CaTl (Pm-3m, CsCl type) | measured | unit cell a = 3.85 Å
PdO (B10 or B11 type) | measured | unit cell a = 3.03 Å, c = 5.31 Å